Laboratory data

## Ge (mean over 0-100 C, 273 to 373 K)
Measured results
heat capacity: 22.5 J/(mol K)

## Mg (hexagonal, 293 K)
Measured results
heat capacity: 24.9 J/(mol K)

## Pd (mean over temperature range, 291 to 373 K)
Measured results
heat capacity: 26.6 J/(mol K)

## Zr (mean over 0-100 °C, 273 to 373 K)
Measured results
heat capacity: 25.5 J/(mol K)

## Eu2(SO4)3(H2O)8 (powder, 295.23 K)
Measured results
heat capacity: 606 J/(mol K)

## Sm (298 K)
Measured results
heat capacity: 27.1 J/(mol K)

## Tb (273 K)
Measured results
heat capacity: 29.6 J/(mol K)

## CuSO4(H2O)5 (298 K)
Measured results
heat capacity: 281 J/(mol K)

## Cu0.581Ni0.419 (273 K)
Measured results
heat capacity: 25.7 J/(mol K)

## K2PtCl4 (298 K)
Measured results
heat capacity: 180.2 J/(mol K)

## Nb (mean over 0 to 100 C, 273 to 373 K)
Measured results
heat capacity: 25.4 J/(mol K)

## Ni (mean over 0-100 C, 273 to 373 K)
Measured results
heat capacity: 26.5 J/(mol K)